Experimental results

Researchers measured Er (P63/mmc, hcp) and found that its elastic constant C12 is 29.4 GPa.

When SrO (140 K) is measured, the elastic constant C12 is 41.3 GPa.

When Ti0.720Nb0.201Ta0.046Zr0.033 (Im-3m, β (bcc), composition converted from wt%) is measured, the elastic constant C12 is 102.4 GPa.

When KH2PO4 (293 K) is measured, the elastic constant C12 is -4.9 GPa.